Experimental results

composition, source, activation energy of diffusion [eV]
"Zn (P63/mmc, hcp, for Zn, in the basal plane, 513 to 691 K)", measured, 1